Measured properties

Measurements on Si (donor, first level, for Au) yield a defect level above the valence band of 0.35 eV.
By experiment, one obtains for GaAs (double donor, upper level, for As antisite on Ga site) a defect level above the valence band of 0.75 eV.
By experiment, one obtains for Ge (acceptor, for Hg) a defect level above the valence band of 0.092 eV.
By experiment, one obtains for SiC (P63mc, 4H, HK0 centre, generally accepted assignment, for carbon di-interstitial) a defect level above the valence band of 0.78 eV.
By experiment, one obtains for Si (donor level, for Au) a defect level above the valence band of 0.35 eV.
By experiment, one obtains for Ge (acceptor, for Al) a defect level above the valence band of 0.01 eV.
Measurements on GaP (acceptor, high-resistivity Cu-doped n-GaP, for Cu) yield a defect level above the valence band of 0.68 eV.
By experiment, one obtains for Si (for Sn-vacancy pair) a defect level above the valence band of 0.07 eV.
By experiment, one obtains for Si (donor, for Au-V pair (V = vanadium)) a defect level above the valence band of 0.42 eV.
By experiment, one obtains for GaAs (HL3 level, thermal emission activation energy, for Fe) a defect level above the valence band of 0.59 eV.
By experiment, one obtains for SiC (acceptor, for B) a defect level above the valence band of 0.3 eV.
Measurements on Si (double acceptor, second level, for Zn) yield a defect level above the valence band of 0.55 eV.
By experiment, one obtains for Ge (substitutional, acceptor 0/-, corrected for Poole-Frenkel effect, for Cr) a defect level above the valence band of 0.048 eV.
By experiment, one obtains for GaN (acceptor, Mg on Ga site, for Mg) a defect level above the valence band of 0.16 eV.
By experiment, one obtains for SiC (shallow acceptor, for B) a defect level above the valence band of 0.3 eV.
By experiment, one obtains for Ge (deep level of multiply occupiable impurity, for Cu) a defect level above the valence band of 0.32 eV.
Measurements on Si (for substitutional boron-substitutional carbon complex) yield a defect level above the valence band of 0.037 eV.
By experiment, one obtains for GaAs (acceptor, lower of two levels, semi-insulating, for Ga antisite (GaAs) related defect with trigonal symmetry) a defect level above the valence band of 0.1 eV.
Measurements on SiC (acceptor, shallow boron, Si site, for B) yield a defect level above the valence band of 0.35 eV.
By experiment, one obtains for Si (donor (0/+), interstitial, for Fe) a defect level above the valence band of 0.39 eV.
Measurements on GaAs (F-43m, acceptor, for Si) yield a defect level above the valence band of 0.035 eV.
Measurements on GaP (acceptor, for Si) yield a defect level above the valence band of 0.21 eV.
Measurements on GaAs (shallow acceptor, low concentration, for Zn) yield a defect level above the valence band of 0.031 eV.
By experiment, one obtains for Si (acceptor ionization energy, for Ga) a defect level above the valence band of 0.071 eV.